{"formula": "C (graphite, approximate average value, 277 K)", "source": "lab-measured", "density [g/cm³]": 2.3}
{"formula": "Al2O3 (300 K)", "source": "lab-measured", "density [g/cm³]": 3.982}
{"formula": "Al2O3 (R-3c, corundum, from lattice parameters, 298 K)", "source": "lab-measured", "density [g/cm³]": 3.987}
{"formula": "Ta (P42/mnm, β)", "source": "lab-measured", "density [g/cm³]": 16.326}
{"formula": "BiF5 (I4/m, tetragonal)", "source": "lab-measured", "density [g/cm³]": 5.4}
{"formula": "NaBa3Mn4Si6O19(OH)3 (Pnma, strakhovite)", "source": "lab-measured", "density [g/cm³]": 3.86}
{"formula": "Tl (Im-3m, β, bcc, high-temperature phase, actual measurement temperature unclear)", "source": "lab-measured", "density [g/cm³]": 11.75}
{"formula": "Mo2C (hexagonal, theoretical (fully dense))", "source": "lab-measured", "density [g/cm³]": 9.12}
{"formula": "SiO2 (P6422, β-quartz)", "source": "lab-measured", "density [g/cm³]": 2.53}
{"formula": "Al2O3 (R-3c, powder, α, X-ray density)", "source": "lab-measured", "density [g/cm³]": 3.987}
{"formula": "Mn2AsO4(OH) (eveite, specific gravity of mineral)", "source": "lab-measured", "density [g/cm³]": 3.76}
{"formula": "Ge6Li11 (Cmcm, X-ray density)", "source": "lab-measured", "density [g/cm³]": 2.97}
{"formula": "Nd2S3 (cubic)", "source": "lab-measured", "density [g/cm³]": 5.38}
{"formula": "Cu2Al2(AsO4)2(OH)4(H2O) (luetheite)", "source": "lab-measured", "density [g/cm³]": 4.28}
{"formula": "(Na2O)(Al2O3)5.33 (R-3m, β''-Al2O3, 298 K)", "source": "lab-measured", "density [g/cm³]": 3.26}
{"formula": "NH4MgPO4(H2O)6 (Pmn21, struvite, calculated X-ray density)", "source": "lab-measured", "density [g/cm³]": 1.706}
{"formula": "Cd (293 K)", "source": "lab-measured", "density [g/cm³]": 8.63}
{"formula": "BeO (fibre, from specific gravity)", "source": "lab-measured", "density [g/cm³]": 3}
{"formula": "Gd2C3 (body-centred cubic)", "source": "lab-measured", "density [g/cm³]": 8.024}
{"formula": "Ca2Al2.16Fe0.84Si3O12(OH) (P21/m, epidote)", "source": "lab-measured", "density [g/cm³]": 3.465}
{"formula": "K2Nb1.88Ti0.10Zr0.02Si4O13.88F0.12 (P4bm, rippite, calculated from X-ray cell)", "source": "lab-measured", "density [g/cm³]": 3.198}
{"formula": "Pd0.603Ag0.397", "source": "lab-measured", "density [g/cm³]": 11.3}
{"formula": "SiS", "source": "lab-measured", "density [g/cm³]": 1.85}
{"formula": "Pb5(VO4)3Cl (P63/m, vanadinite)", "source": "lab-measured", "density [g/cm³]": 7.1}
{"formula": "Al2O3 (hexagonal, 298 K)", "source": "lab-measured", "density [g/cm³]": 3.99}
{"formula": "(NPCl2)6 (293 K)", "source": "lab-measured", "density [g/cm³]": 1.96}
{"formula": "Pr (α, dhcp, 293 K)", "source": "lab-measured", "density [g/cm³]": 6.77}
{"formula": "Pb (solid at melting point, 600 K)", "source": "lab-measured", "density [g/cm³]": 11}
{"formula": "Sb (rhombohedral, 293 K)", "source": "lab-measured", "density [g/cm³]": 6.71}
{"formula": "Fe3O4 (magnetite, specific gravity of mineral, rounded)", "source": "lab-measured", "density [g/cm³]": 5}
{"formula": "Cl (α, orthorhombic, 113 K)", "source": "lab-measured", "density [g/cm³]": 2.03}
{"formula": "U3O8 (orthorhombic, empirical density)", "source": "lab-measured", "density [g/cm³]": 8.34}